- MoSi2 (film, co-sputtered alloy film, sintered at 1000 C, 300 K): resistivity (experimental) 100 μΩ cm
- Al (ideal, residual resistivity subtracted, 80 K): resistivity (experimental) 0.25 μΩ cm
- W (293 K): resistivity (experimental) 5.42 μΩ cm
- Mg (along c, 291 K): resistivity (experimental) 3.77 μΩ cm
- Au0.6837Pd0.3163 (273 K): resistivity (experimental) 12.75 μΩ cm
- W (273 K): resistivity (experimental) 4.44 μΩ cm
- Pd (1200 K): resistivity (experimental) 36.68 μΩ cm
- TiSi2 (Fddd, film, C54, approximate): resistivity (experimental) 16 μΩ cm
- Pd (electrical conductivity, 298 K): resistivity (experimental) 10.8 μΩ cm
- Pd0.953Ru0.047 (nominal composition, converted from wt%): resistivity (experimental) 24.2 μΩ cm
- La1.94Sr0.06CuO4 (underdoped, after oxygen treatment, in the basal plane, 300 K): resistivity (experimental) 1720 μΩ cm
- Mg (ideal, residual resistivity subtracted, 100 K): resistivity (experimental) 0.89 μΩ cm